## GaSb (293 K)
Experimental results
elastic constant C11: 88.87 GPa